Measured properties

| composition | resistivity [μΩ cm], experimental |
|---|---|
| W (approximate value, technical metal, 293 K) | 5.5 |
| Pd2Si | 30 |
| NiSi2 (film, sintered at 900 °C) | 50 |
| Cu (ideal (phonon) part, residual subtracted, 310 K) | 1.8 |
| Li (293 K) | 9.26 |
| Be | 4.27 |
| Cu0.9025Zn0.0975 (273 K) | 3.66 |
| TiSi2 (film, depends strongly on preparation) | 25 |
| Ni3Al (Pm-3m, L1_2, smoothed values, 800 K) | 60.54 |
| Pt0.779Rh0.221 (87 Pt-13 Rh by weight, 273 K) | 19 |
| Ag0.397Pd0.603 (400 K) | 42.3 |
| W (99.9% pure, 293 K) | 5.5 |
| Re (electrical conductivity, 273 K) | 18.9 |
| In | 7.18 |
| Mg (hexagonal, along a, 293 K) | 4.54 |
| NbN (Fm-3m, film, rock-salt, 250 nm epitaxial sputtered film on MgO (100), 300 K) | 60 |
| Pt0.95Ir0.05 (annealed at 1000 C, 273 K) | 17.8 |
| Ti5Si3 (298 K) | 55 |
| Zr (273 K) | 41.7 |
| Mg (P63/mmc, hcp, 273 to 293 K) | 4.46 |
| Ag (foil, RRR about 85, 293 K) | 1.61 |
| Pb (residual resistivity subtracted, 150 K) | 10.2 |
| Cu (electrical conductivity, high-purity, approximate, 300 K) | 1.67 |
| Au0.414Pd0.506Cr0.080 (polycrystal, 38.6 wt% Pd, 3 wt% Cr, solid solution alloy wire) | 56 |